Experimental results

By experiment, one obtains for GdB4 a density of 6.44 g/cm³.
Measurements on CoSeO4(H2O)5 yield a density of 2.512 g/cm³.
Measurements on LiTaO3 (trigonal, 293 K) yield a density of 7.451 g/cm³.
Measurements on Al2SiO5 (kyanite, from specific gravity) yield a density of 3.6 g/cm³.
By experiment, one obtains for Fe3Al2(SiO4)3 (Ia-3d, garnet, specific gravity) a density of 4.33 g/cm³.
Measurements on RbV(SO4)2(H2O)12 (cubic, 293 K) yield a density of 1.915 g/cm³.
By experiment, one obtains for Ag8SnSe6 (directly measured, not X-ray, 298 K) a density of 7.01 g/cm³.
Measurements on Y3Al5O12 (cubic, Nd-doped laser crystal) yield a density of 4.55 g/cm³.
By experiment, one obtains for Nd2S3 (γ) a density of 5.5 g/cm³.
By experiment, one obtains for LaI3 a density of 5.61 g/cm³.
Measurements on LaCo5 yield a density of 8.03 g/cm³.
By experiment, one obtains for CuAsS (lautite) a density of 4.9 g/cm³.
By experiment, one obtains for Sm0.33TaO3 (perovskite, from unit-cell volume) a density of 7.886 g/cm³.
Measurements on Mn4Al2(CO3)(OH)12(H2O)3 (charmarite-3T, X-ray density) yield a density of 2.5 g/cm³.
Measurements on W2C (given as specific gravity) yield a density of 17.15 g/cm³.
Measurements on Pd (293 K) yield a density of 12 g/cm³.
By experiment, one obtains for CdO (cubic, 300 K) a density of 8.238 g/cm³.
By experiment, one obtains for Yb3Ge5 (Th3Pd5 type) a density of 8.77 g/cm³.
Measurements on Al2O3 (corundum, 298 K) yield a density of 3.99 g/cm³.
By experiment, one obtains for CeO2 (Fm-3m, fluorite, crystal density) a density of 7.215 g/cm³.
Measurements on U3Si (I4/mcm, D0c type) yield a density of 15.3 g/cm³.
Measurements on Pb0.965Tl0.035 (296 K) yield a density of 11.356 g/cm³.
Measurements on BaSO4 (barite, 298 K) yield a density of 4.411 g/cm³.
By experiment, one obtains for Ca3Al2(SiO4)3 (Ia-3d, grossular garnet, 1300 K) a density of 3.501 g/cm³.